Laboratory data

Task: give the experimental result for SiO2 (quartz, initial density of non-porous shock samples).
Answer: density 2.651 g/cm³

Q: What density has been measured for Pu (I4/mmm, δ′, body-centered tetragonal (tI2), phase stable 457 to 479 C)?
A: 16 g/cm³.

Q: What density has been measured for FeTe2 (Pnnm, 300 K)?
A: 8.094 g/cm³.

Q: What density has been measured for W2B5 (W2B5 type, theoretical (X-ray) density)?
A: 13.1 g/cm³.

Task: give the experimental result for TiH1.62 (powder).
Answer: density 3.912 g/cm³

Q: What density has been measured for NaCN?
A: 1.596 g/cm³.

Q: What density has been measured for Pb4As2S7 (jordanite)?
A: 6.3842 g/cm³.

Task: give the experimental result for BaGe2P2 (P42mc).
Answer: density 4.6 g/cm³

Q: What density has been measured for Ge2Sb2Te4 (Fm-3m, film, NaCl type, metastable)?
A: 6.48 g/cm³.

Task: give the experimental result for Ca5Al2Sb6 (theoretical density from unit cell).
Answer: density 4.31 g/cm³

Task: give the experimental result for ZnAl2Te4 (defect chalcopyrite structure uncertain).
Answer: density 4.95 g/cm³

Task: give the experimental result for SnTe (Fm-3m, rock salt, 300 K).
Answer: density 6.44 g/cm³

Q: What density has been measured for Pt0.848Ir0.152?
A: 21.52 g/cm³.

Task: give the experimental result for Bi2(MoO4)3 (tetragonal, 298 K).
Answer: density 6.07 g/cm³

Task: give the experimental result for Na3VF6 (P21/c, powder, cryolite).
Answer: density 3.09 g/cm³

Task: give the experimental result for Ag3AsS3 (R3c, proustite).
Answer: density 5.51 g/cm³

Q: What density has been measured for SiO2 (powder, cristobalite)?
A: 2.355 g/cm³.

Q: What density has been measured for Ir3Si (I4/mcm, SeTl type)?
A: 18.52 g/cm³.

Task: give the experimental result for W (473 K).
Answer: density 19.216 g/cm³

Task: give the experimental result for SnO (P4/nmm, tetragonal).
Answer: density 6.446 g/cm³

Task: give the experimental result for Ca3Al2(SiO4)3 (Ia-3d, grossularite garnet, specific gravity of mineral).
Answer: density 3.53 g/cm³

Task: give the experimental result for Si3N4 (ceramic, HIP sintered).
Answer: density 3.2 g/cm³

Q: What density has been measured for CdS (F-43m, hawleyite, cubic, 298 K)?
A: 4.834 g/cm³.

Q: What density has been measured for BiMg2(VO4)O2 (Cmcm, calculated from X-ray cell)?
A: 5.093 g/cm³.